Experimental results

According to lab measurements, Cr (Im-3m, bcc, for Cr, 0 K) has an ordered moment of 0.4 μB.